Values from experiment

Measurements on K3PO4 (80 to 195 K) yield a volume thermal expansion coefficient of 80 10⁻⁶/K.

Measurements on KBr (298 K) yield a volume thermal expansion coefficient of 115.5 10⁻⁶/K.

By experiment, one obtains for Ga (orthorhombic, 273 to 303 K) a volume thermal expansion coefficient of 58 10⁻⁶/K.

Measurements on NaCrSi2O6 (ureyite, 297 to 873 K) yield a volume thermal expansion coefficient of 20.4 10⁻⁶/K.